Reported measurements

composition & method & density [g/cm³] \\
\hline
CuYSe2 (P-3, trigonal) & experiment & 5.57 \\
UGa3 (Pm-3m, Cu3Au type) & experiment & 9.686 \\
Ca(OH)2 & experiment & 2.244 \\
Ca5(PO4)3F & experiment & 3.2 \\
V2AlC (211 MAX phase, theoretical density from lattice parameters) & experiment & 4.82 \\
AlCl3 (CrCl3 type, 298 K) & experiment & 2.4 \\
CaCl2(H2O)4 (298 K) & experiment & 1.83 \\
LuC2 & experiment & 8.728 \\
Cs2Th(NO3)6 & experiment & 3.642 \\
Sr3GaN3 (hexagonal, calculated from X-ray cell, 235 K) & experiment & 4.616 \\
Au1.94La6Sn2S14 (100 K) & experiment & 5.597 \\
Ca3Mn(SO4)2(OH)6(H2O)3 (P-62c, despujolsite, calculated from X-ray cell) & experiment & 2.54 \\
LiNaB4O7 (Fdd2, calculated from X-ray cell) & experiment & 2.563 \\
CsClO4 (orthorhombic, 277 K) & experiment & 3.327 \\
Zr(BH4)4 & experiment & 1.179 \\
PbSO4 (anglesite, specific gravity, natural gem crystal) & experiment & 6.35 \\